Reported measurements

Si (donor, approximate, for interstitial carbon-substitutional carbon pair (CiCs)) | lab-measured | defect level above the valence band 0.09 eV
GaP (deep acceptor, Ga site, in complex with nitrogen pair, for Cu) | lab-measured | defect level above the valence band 0.51 eV